compound & method & melting point [°C] \\
\hline
Zr5Si3 (hexagonal) & experiment & 2250 \\
Li3ZrF7 (α) & experiment & 662 \\
TiNi3 (hexagonal) & experiment & 1380 \\
N2O3 (solid) & experiment & -102 \\
S (monoclinic) & experiment & 119 \\
Se & experiment & 223 \\
FeTa2O6 & experiment & 1500 \\
TiN (Fm-3m, rock-salt (B1), nitrogen loss reported on melting) & experiment & 2950 \\
NiSi & experiment & 996 \\
Rb3VF6 & experiment & 1130 \\
HF (solid, triple point) & experiment & -83 \\
Sb2Te3 (R-3m) & experiment & 622 \\